Experimental results

[lab-measured] Pb (approximate value): work function = 4.1 eV
[lab-measured] Mo: work function = 4.3 eV
[lab-measured] Bi: work function = 4.5 eV
[lab-measured] ScB2 (298 K): work function = 2.9 eV
[lab-measured] ThB6 (Richardson work function): work function = 2.92 eV
[lab-measured] CeO2 (effective work function at T, 1800 K): work function = 2.75 eV
[lab-measured] Fe (bcc): work function = 4.5 eV
[lab-measured] Re (hot wire): work function = 5.17 eV
[lab-measured] SiC (film, coating on metal, extrapolated to 0 K from linear high-temperature fit): work function = 3.5 eV
[lab-measured] Ca24Al28O64 (crystalline C12A7 electride): work function = 2.4 eV
[lab-measured] Mo (average value): work function = 4.24 eV
[lab-measured] ZnO (powder, before Cs deposition): work function = 4.4 eV
[lab-measured] K (approximate value): work function = 2.2 eV
[lab-measured] W ((520) face, recrystallized drawn wire, 298 K): work function = 4.55 eV
[lab-measured] W ((221) face): work function = 4.37 eV
[lab-measured] GdB4.03 (effective work function, 1700 K): work function = 3.27 eV
[lab-measured] W ((112) face, from Richardson plot): work function = 4.69 eV
[lab-measured] Cr (bcc): work function = 4.58 eV
[lab-measured] Cu (average of many determinations): work function = 4.4 eV
[lab-measured] Ca12Al14O32 (C12A7 electride, mechanically polished in ultrahigh vacuum, Fowler fit, approximate): work function = 2.4 eV
[lab-measured] Cu ((110) face): work function = 4.5 eV
[lab-measured] Se: work function = 5.9 eV
[lab-measured] Ca (photocathode, photoelectric threshold): work function = 2.9 eV
[lab-measured] Ni ((100) face): work function = 5.53 eV